Laboratory data

- Al2SiO5 (sillimanite, 298 K): elastic constant C13 (measured) 83 GPa
- Te (trigonal): elastic constant C13 (measured) 25 GPa
- Si (literature standard; sample axes, axes 1 and 2 not cube axes): elastic constant C13 (measured) 63.9 GPa
- SiO2 (α, 298 K): elastic constant C13 (measured) 11.91 GPa
- GaN (wurtzite): elastic constant C13 (measured) 106 GPa
- Cd (hexagonal, 298 K): elastic constant C13 (measured) 40.6 GPa
- Mg2SiO4 (forsterite, adiabatic): elastic constant C13 (measured) 68 GPa
- GaN (hexagonal): elastic constant C13 (measured) 114 GPa